| composition | linear thermal expansion coefficient [10⁻⁶/K], experimental |
|---|---|
| BaZr0.9Y0.1O3 (perovskite, oxygen-deficient (O3-delta), dry 4% H2 in Ar, 923 to 1273 K) | 8.4 |
| LiSrGaF6 (Cr-doped, along a, 298 K) | 12 |
| MgO (ceramic, mean up to the stated temperature) | 15 |
| (Fe0.93Ni0.07)3C (polycrystal, cementite, mean from 293 K to Curie temperature, along c, 293 K) | 15 |